formula, source, refractive index
"CdS (at 3390 nm, hexagonal (6mm), along c)", lab-measured, 2.292
"Ge (film, at 2000 nm, listed at 303 K, probably substrate temperature)", lab-measured, 4.01